formula, source, linear thermal expansion coefficient [10⁻⁶/K]
Ni0.76Al0.24 (500 K), experimental, 13.8
"Al2O3 (α, along c, 200 to 273 K)", experimental, 4.39